Reported measurements

- ZrI3 (P63/mcm, hexagonal): density (lab-measured) 5.18 g/cm³
- Er2(SO4)3(H2O)8 (monoclinic): density (lab-measured) 3.217 g/cm³